Experimental results

- VN (face-centred cubic): resistivity (measured) 86 μΩ cm
- Pd (fcc, 293 K): resistivity (measured) 9.93 μΩ cm
- Cu0.990Zn0.010 (polycrystal, 273 K): resistivity (measured) 1.84 μΩ cm
- Li (Im-3m, bcc, residual resistivity subtracted, 295 K): resistivity (measured) 9.32 μΩ cm
- Ag (ideal, residual resistivity subtracted, 80 K): resistivity (measured) 0.29 μΩ cm
- W (polycrystal, recrystallised wire, 293 K): resistivity (measured) 5.49 μΩ cm
- Er: resistivity (measured) 83 μΩ cm
- Dy (P63/mmc, hcp, 298 K): resistivity (measured) 90 μΩ cm
- Fe0.717Al0.283: resistivity (measured) 140 μΩ cm
- Pt (fcc): resistivity (measured) 9.852 μΩ cm
- Fe (99.9+% purity, 293 K): resistivity (measured) 9.7 μΩ cm
- Ni (99.95% Ni and Co, 298 K): resistivity (measured) 6.8 μΩ cm
- Hf (293 K): resistivity (measured) 32.6 μΩ cm
- Nb (Im-3m, bcc, 673 K): resistivity (measured) 34.3 μΩ cm
- Be (commercially pure, 293 K): resistivity (measured) 3.3 μΩ cm
- C9.5AlCl3Br0.6 (conductivity, stage 1, in the basal plane, 300 K): resistivity (measured) 3.7 μΩ cm
- Pt0.908Ru0.092 (composition converted from wt% Ru): resistivity (measured) 31.5 μΩ cm
- Cu0.983Mn0.017 (273 K): resistivity (measured) 6.66 μΩ cm
- Mn (Fm-3m, γ, fcc, 293 K): resistivity (measured) 45.1 μΩ cm
- La1.92Sr0.08CuO4 (underdoped, in the basal plane, 300 K): resistivity (measured) 860 μΩ cm
- Ni0.81Fe0.19 (film, electroplated): resistivity (measured) 24 μΩ cm
- Rb: resistivity (measured) 12.81 μΩ cm
- Mn: resistivity (measured) 159 μΩ cm
- Cu (hard, cold-drawn, 293 K): resistivity (measured) 1.786 μΩ cm
- Sn (298 K): resistivity (measured) 13 μΩ cm
- MoSi2 (film, co-sputtered film, 298 K): resistivity (measured) 100 μΩ cm
- TiC: resistivity (measured) 52 μΩ cm
- Pd (electrical conductivity, 273 K): resistivity (measured) 10 μΩ cm
- TiB2 (ceramic, conductivity, hot-pressed, 99.5% dense): resistivity (measured) 10 μΩ cm
- Fe0.942Si0.058 (composition converted from wt% Si): resistivity (measured) 45 μΩ cm
- Sb (along c, 298 K): resistivity (measured) 31.8 μΩ cm
- Cu (conductivity, rounded to one figure): resistivity (measured) 1.7 μΩ cm